Values from experiment

compound & method & unit cell \\
\hline
K (Im-3m, bcc, 293 K) & experiment & a = 5.338 Å \\
In4(P2S6)3 (monoclinic, low-temperature) & experiment & a = 6.842 Å, b = 10.528 Å, c = 18.266 Å \\
GaP (F-43m, zincblende, 298 K) & experiment & a = 5.44 Å \\
Sr9Ca(PO4)6Cl2 (P63/m, chlorapatite, Eu2+-doped phosphor) & experiment & a = 9.78 Å, c = 7.117 Å \\